## Pb (298 K)
Measured results
volume thermal expansion coefficient: 86.7 10⁻⁶/K